compound	linear thermal expansion coefficient (lab-measured) [10⁻⁶/K]
Be (filament, 298 to 813 K)	15.3
MgO (1873 K)	16.2
Cu0.944Sn0.056 (bronze, 10 wt% Sn, 293 K)	18.2
BaGdCo2O6 (double perovskite, oxygen-deficient (O6-delta), wide-range average, may include chemical expansion, 353 to 1173 K)	19.9
Sr (fcc, 293 K)	23
ZrC	6.84
Co3O4 (spinel, 1073 K)	9.3
Ca (Fm-3m, α, fcc, 283 K)	22.15
Al2TiO5 (mean)	9.7
NaCN (Fm-3m, cubic, NaCl type (NaCN I), 413 K)	61
BeO (ceramic, commercial substrate ceramic, 99.5 wt% BeO)	6.5
Y2BaCuO5 (ceramic, 298 to 1173 K)	11
GaAs	5.94
TiB2 (ceramic, hot isostatically pressed)	7.4
SiC (F-43m, β)	4.7
Al2O3 (trigonal, along c, 298 K)	6.6
Fe (4 K)	0.014
Yb (600 K)	29.1
La (300 K)	5.3
C (Fd-3m, film, diamond, CVD film, 1000 K)	4.4
U (α, along c, 298 to 898 K)	32.6
YBa2Cu3O7 (orthorhombic, along c)	19
PbZr0.53Ti0.47O3 (ceramic, 2 at.% niobia-doped, above the Curie point)	6.7
Si (413 K)	3.3